Measured properties

formula	Debye temperature (experimental) [K]
Pr0.5Pt4Ge12 (polycrystal, calorimetric)	198
PbS	227
ZnTe (F-43m, powder, zinc blende, diffraction, 93 to 298 K)	180
AlSb	263
Y (from data between half the Debye temperature and the Debye temperature, calorimetric)	213
Rb (limit T to 0 K, calorimetric)	56
PbF2 (Fm-3m, fluorite, from Hill average velocities, elastic, 298 K)	218.8
AgBr (Fm-3m, NaCl type, diffraction, 298 K)	131
Zn (effective value from Lamb-Mössbauer factor, Debye model, 4.2 K)	258
Na (calorimetric)	159
Te (mostly from low-temperature calorimetry)	153
Fe (polycrystal, from room-temperature elastic constants, elastic, 298 K)	467